| composition | magnetic order, measured |
|---|---|
| Fe (film, fct, 7 monolayers on Cu(001)) | ferromagnetic |